Task: give the experimental result for Zn4Si2O7(OH)2(H2O) (hemimorphite, near b-c plane; along = direction cosines, along [-0.021,0.966,0.256], 298 K).
Answer: longitudinal speed of sound 6400 m/s

Task: give the experimental result for Si.
Answer: longitudinal speed of sound 8600 m/s